composition	unit cell (experimental)
CaKPO4 (P-3m1)	a = 5.59 Å, c = 7.62 Å
V58Pd17Si25 (Pm-3n, Cr3Si type, solid solution saturated at 800 C)	a = 4.73 Å
TlYb (Pm-3m, CsCl type, 298 K)	a = 3.83 Å
Na2SnF6 (tetragonal)	a = 5.05 Å, c = 10.12 Å